{"formula": "InSb (F-43m, zinc blende, diffraction, 298 K)", "source": "experimental", "Debye temperature [K]": 151}
{"formula": "Na (low-temperature limit where available, calorimetric)", "source": "experimental", "Debye temperature [K]": 152}
{"formula": "InSb (F-43m, zincblende, low-temperature limit, calorimetric)", "source": "experimental", "Debye temperature [K]": 206}
{"formula": "GaAs (calorimetric, 80 K)", "source": "experimental", "Debye temperature [K]": 342}
{"formula": "GaSe (P63/mmc, hexagonal, at 0 K)", "source": "experimental", "Debye temperature [K]": 190}
{"formula": "KI (Fm-3m, NaCl structure, low-temperature limit, calorimetric, 0 K)", "source": "experimental", "Debye temperature [K]": 132}
{"formula": "RbBr (measured at about half the Debye temperature)", "source": "experimental", "Debye temperature [K]": 130}
{"formula": "KBr (near absolute zero)", "source": "experimental", "Debye temperature [K]": 174}
{"formula": "Cu (diffraction)", "source": "experimental", "Debye temperature [K]": 314}
{"formula": "Sn (from low-temperature heat capacity, calorimetric)", "source": "experimental", "Debye temperature [K]": 200}
{"formula": "Al (mean value fitted over the temperature range, calorimetric, 19 to 773 K)", "source": "experimental", "Debye temperature [K]": 398}
{"formula": "Au (calorimetric)", "source": "experimental", "Debye temperature [K]": 165}
{"formula": "MgO (low-temperature limit, from T^3 law, calorimetric)", "source": "experimental", "Debye temperature [K]": 946}
{"formula": "H2 (solid, ortho-hydrogen, from heat capacity at T near half the Debye temperature, calorimetric)", "source": "experimental", "Debye temperature [K]": 105}
{"formula": "Bi (Debye fit near T = 0.3 theta, calorimetric)", "source": "experimental", "Debye temperature [K]": 120}
{"formula": "Hg (solid)", "source": "experimental", "Debye temperature [K]": 87}